Q: What activation energy of diffusion has been measured for Si (interstitial Cu, for Cu, 273 to 1173 K)?
A: 0.18 eV.

Q: What activation energy of diffusion has been measured for GaAs (furnace anneal, Fe nitrate film source, for Fe, 973 to 1173 K)?
A: 2.7 eV.

Task: give the experimental result for Fe (fcc, interstitial diffusion, for H).
Answer: activation energy of diffusion 0.44732 eV

Q: What activation energy of diffusion has been measured for PbS (self-diffusion, undoped, S-excess composition (1e18 cm-3 excess S), for S, 773 to 1023 K)?
A: 1.22 eV.

Q: What activation energy of diffusion has been measured for Nb (Im-3m, bcc, for C)?
A: 1.444 eV.

Task: give the experimental result for AlSb (F-43m, zincblende, for Al).
Answer: activation energy of diffusion 1.88 eV

Q: What activation energy of diffusion has been measured for Al (chemical diffusion from eutectic, for Cu, 713 to 813 K)?
A: 1.5134 eV.

Task: give the experimental result for Mg (for Mg, in the basal plane).
Answer: activation energy of diffusion 1.4093 eV

Q: What activation energy of diffusion has been measured for CsI (for Cs, 523 to 773 K)?
A: 1.74 eV.

Q: What activation energy of diffusion has been measured for Ni (for H, 298 to 673 K)?
A: 0.407 eV.

Q: What activation energy of diffusion has been measured for Ni (polycrystal, within the grain (volume diffusion), for Sn)?
A: 2.5151 eV.

Q: What activation energy of diffusion has been measured for W (self-diffusion, for W)?
A: 6.08 eV.

Q: What activation energy of diffusion has been measured for Ge (for Ge, 1023 to 1193 K)?
A: 3.2 eV.

Task: give the experimental result for Ti (Im-3m, β, bcc, lattice self-diffusion, for Ti).
Answer: activation energy of diffusion 1.35 eV

Task: give the experimental result for Si (vacancy mechanism, for Sb).
Answer: activation energy of diffusion 3.65 eV

Q: What activation energy of diffusion has been measured for SiC (P63mc, 6H, for Al, 1973 to 2273 K)?
A: 4.9 eV.

Task: give the experimental result for Fe (Im-3m, bcc, for C).
Answer: activation energy of diffusion 0.87162 eV

Q: What activation energy of diffusion has been measured for GaAs (source in GaAs-Ga2S3-liquid equilibrium, for S, 1023 to 1183 K)?
A: 2.95 eV.

Q: What activation energy of diffusion has been measured for GaAs (furnace anneal, Zn vapor source, for Zn, 1073 to 1273 K)?
A: 2.49 eV.

Q: What activation energy of diffusion has been measured for GaAs (above 790 C, ZnSiO3 surface source, rapid thermal drive-in, for Zn)?
A: 2.6 eV.

Q: What activation energy of diffusion has been measured for Si (low impurity concentration, for As, along [111])?
A: 4.23 eV.

Q: What activation energy of diffusion has been measured for PbS (for S, 773 to 1023 K)?
A: 1.2 eV.

Task: give the experimental result for Mo (polycrystal, within the grain (volume diffusion), for Mo).
Answer: activation energy of diffusion 4.9132 eV

Task: give the experimental result for Si (interstitial Cu, intrinsic diffusion without ion pairing, for Cu).
Answer: activation energy of diffusion 0.18 eV

Q: What activation energy of diffusion has been measured for Ni (Fm-3m, fcc, self-diffusion, sum of vacancy formation and migration energies, for Ni)?
A: 3.1 eV.

Task: give the experimental result for Si (for Si, 1473 to 1673 K).
Answer: activation energy of diffusion 4.8 eV

Task: give the experimental result for KBr (vacancy pair contribution only, for Br).
Answer: activation energy of diffusion 2.6 eV

Q: What activation energy of diffusion has been measured for GaAs (low concentration, SiO2 cap, for Si)?
A: 6.85 eV.

Task: give the experimental result for Fe (fcc, for C).
Answer: activation energy of diffusion 1.4657 eV